Laboratory data

Q: What activation energy of diffusion has been measured for MgO (for Cd, 2073 to 2573 K)?
A: 3.4 eV.

Q: What activation energy of diffusion has been measured for K0.93Na0.07AlSi3O8 (alkali feldspar, in air, for Sr, along perpendicular to [001])?
A: 2.9435 eV.

Q: What activation energy of diffusion has been measured for Ge (Fd-3m, diamond, for Ge, 822 to 1164 K)?
A: 3.14 eV.

Task: give the experimental result for Ge (for As, 873 to 1123 K).
Answer: activation energy of diffusion 2.4 eV

Q: What activation energy of diffusion has been measured for KAlSi3O8 (microcline, for O, 673 to 973 K)?
A: 1.28 eV.

Q: What activation energy of diffusion has been measured for Ni (fcc, self-diffusion, for Ni)?
A: 2.88 eV.

Task: give the experimental result for Ni (dilute solute, for W).
Answer: activation energy of diffusion 3.3304 eV

Q: What activation energy of diffusion has been measured for SiC (P63mc, 6H, probably interstitial diffusion, for Be, 1973 to 2373 K)?
A: 3.1 eV.

Task: give the experimental result for LiNi0.33Mn0.33Co0.33O2 (ceramic, Li tracer diffusion, sintered pellet, for Li, 373 to 673 K).
Answer: activation energy of diffusion 0.85 eV

Q: What activation energy of diffusion has been measured for Si (for Sb)?
A: 4.02 eV.

Task: give the experimental result for Si (for P).
Answer: activation energy of diffusion 3.66 eV

Task: give the experimental result for Al (for H).
Answer: activation energy of diffusion 0.1679 eV

Q: What activation energy of diffusion has been measured for VH0.2 (α, for H)?
A: 0.05 eV.

Task: give the experimental result for RbBr (high-temperature region, for Kr).
Answer: activation energy of diffusion 0.3 eV

Task: give the experimental result for CsHSO4 (for H, 414 to 460 K).
Answer: activation energy of diffusion 0.23 eV

Task: give the experimental result for Pb0.802In0.198 (for In).
Answer: activation energy of diffusion 0.78 eV

Task: give the experimental result for Pb (for Pb).
Answer: activation energy of diffusion 1.05 eV

Q: What activation energy of diffusion has been measured for MgO (for Ba, 2173 to 2773 K)?
A: 3.5 eV.

Task: give the experimental result for CdTe (for Cd, 973 to 1273 K).
Answer: activation energy of diffusion 2.07 eV

Q: What activation energy of diffusion has been measured for Li (Im-3m, bcc, for Li, 333 to 443 K)?
A: 0.59 eV.

Task: give the experimental result for Si (intrinsic, neutral-vacancy component, for P).
Answer: activation energy of diffusion 3.66 eV

Q: What activation energy of diffusion has been measured for Au (for Pt, 973 to 1273 K)?
A: 2.09 eV.

Q: What activation energy of diffusion has been measured for Ni (fcc, for D, 670 to 1280 K)?
A: 0.401 eV.

Task: give the experimental result for GaAs (for Se).
Answer: activation energy of diffusion 4.2 eV